Task: give the experimental result for Al3Nb (tetragonal).
Answer: melting point 1680 °C

Task: give the experimental result for Rb3ScCl6.
Answer: melting point 820 °C

Q: What melting point has been measured for MgSiO3 (enstatite)?
A: 1550 °C.

Task: give the experimental result for NbCl5 (monoclinic).
Answer: melting point 208 °C

Task: give the experimental result for NbC (Fm-3m, NaCl type).
Answer: melting point 3610 °C

Task: give the experimental result for RuAl.
Answer: melting point 2050 °C

Q: What melting point has been measured for Zn (hexagonal)?
A: 419 °C.

Q: What melting point has been measured for Ca2Pb?
A: 1150 °C.

Q: What melting point has been measured for NaI(NH3)4?
A: 3 °C.

Q: What melting point has been measured for Ge2H6?
A: -109 °C.

Q: What melting point has been measured for Ni (approximate, rounded value)?
A: 1450 °C.

Q: What melting point has been measured for Li?
A: 181 °C.

Task: give the experimental result for InP (under phosphorus overpressure).
Answer: melting point 1060 °C

Task: give the experimental result for Be22W.
Answer: melting point 1520 °C

Q: What melting point has been measured for Ti3Al (ordered DO19 phase only below 1100 C)?
A: 1600 °C.

Q: What melting point has been measured for Cu(ClO3)2(H2O)6?
A: 65 °C.